[measured] CdTe (with Au): Schottky barrier for electrons = 0.91 eV
[measured] Si ((111) face, n-type Si, tetragonal alpha-FeSi2, probably inhomogeneous contact, ideality 1.3-1.5, with FeSi2, 298 K): Schottky barrier for electrons = 0.84 eV
[measured] Al2O3 (amorphous, film, ALD film on (100) Si, not crystallized, with Cu): Schottky barrier for electrons = 3.6 eV
[measured] Si (with CrSi2): Schottky barrier for electrons = 0.57 eV
[measured] SiO2 (amorphous, film, SiO2 electron affinity taken as 0.9 eV, with Au): Schottky barrier for electrons = 4.1 eV
[measured] GaN ((0001) face, n-type, chemically cleaned, air-exposed, with Pt): Schottky barrier for electrons = 1.1 eV
[measured] GaAs ((110) face, with Al): Schottky barrier for electrons = 0.7 eV
[measured] SiC (P63mc, 4H, effective barrier, inhomogeneous contact, annealed at 500 C, with W, 303 to 448 K): Schottky barrier for electrons = 1 eV
[measured] GaAs (n-type; average where reported values spread, with Mo, 300 K): Schottky barrier for electrons = 1 eV
[measured] Si (amorphous, film, hydrogenated a-Si:H, undoped, metal as lower electrode, with Pd): Schottky barrier for electrons = 0.9 eV
[measured] Si (n-type Si, with Pd): Schottky barrier for electrons = 0.71 eV
[measured] Si ((001) face, n-type, non-uniform junction, with PtSi): Schottky barrier for electrons = 0.88 eV